When NaH2PO4(H2O)1 (at 535 nm, middle principal value) is measured, the refractive index is 1.5.
When CaCO3 (R-3c, calcite, extraordinary ray, minimum value, visible light, along c) is measured, the refractive index is 1.5.
Researchers measured NaHSO4(H2O)1 (at 589 nm, least principal value, 298 K) and found that its refractive index is 1.4.
When NaBSi2O5(OH)2 (at 589 nm, searlesite) is measured, the refractive index is 1.5.